Task: give the experimental result for Lu (α, hcp, 293 K).
Answer: density 9.84 g/cm³